Laboratory data

BaB2O4 (at 1064 nm, β, d22, absolute value) by measurement -> second-harmonic coefficient 2.23 pm/V
ZnTe (at 10600 nm, d14) by measurement -> second-harmonic coefficient 92.2 pm/V
BeO (at 1064.2 nm, hexagonal, d33) by measurement -> second-harmonic coefficient 0.23 pm/V
Ba2NaNb5O15 (at 1064.2 nm, d32, point group mm2) by measurement -> second-harmonic coefficient -12.8 pm/V
SiO2 (at 1058.2 nm, α-quartz, d14) by measurement -> second-harmonic coefficient 0.009 pm/V
ZnO (at 1058.2 nm, hexagonal, d15) by measurement -> second-harmonic coefficient 2.32 pm/V
CsTiOAsO4 (at 1064 nm, d31, absolute value) by measurement -> second-harmonic coefficient 2.1 pm/V
RbTiOAsO4 (at 1064.2 nm, d31) by measurement -> second-harmonic coefficient 1.4 pm/V